For rhodium diselenide (RhSe₂), $E_g$ = 0.6 eV. The bandgap of La₅Rh₄ is 0 eV, as it is metallic.